- Mo0.9739Os0.0261 (77 K): Vickers hardness (measured) 375 kgf/mm²
- Pd (soft condition): Vickers hardness (measured) 40 kgf/mm²
- (Al2O3)1.74(GeO2) (ceramic, germanium mullite, 500 g load): Vickers hardness (measured) 1290 kgf/mm²
- CuBiS2 (emplectite, natural mineral, 100 g load, perpendicular to elongation): Vickers hardness (measured) 222 kgf/mm²
- Cd: Vickers hardness (measured) 20 kgf/mm²
- Mo (polycrystal, 99.95% pure, arc-cast, hot worked, recrystallized): Vickers hardness (measured) 200 kgf/mm²
- KBr (load 0.02 N, 10 s): Vickers hardness (measured) 11 kgf/mm²
- Pb3Zn3TeO6(VO4)2 (cheremnykhite, 10 g load): Vickers hardness (measured) 673 kgf/mm²
- Si: Vickers hardness (measured) 820 kgf/mm²
- Pt0.908Ru0.092 (polycrystal, annealed at 800 C, Pt-5 wt% Ru): Vickers hardness (measured) 160 kgf/mm²
- Mo2B (ceramic, tetragonal): Vickers hardness (measured) 1600 kgf/mm²
- Ba8Cu5Si41 (Pm-3n, clathrate-I): Vickers hardness (measured) 765 kgf/mm²
- Ir0.3Pt0.7 (annealed, nominal composition): Vickers hardness (measured) 285 kgf/mm²
- Nd (polycrystal, approximate, evaluated value, 298 K): Vickers hardness (measured) 35 kgf/mm²
- Fe80B20 (amorphous, metallic glass): Vickers hardness (measured) 1100 kgf/mm²
- Mo0.9937Ir0.0063 (77 K): Vickers hardness (measured) 350 kgf/mm²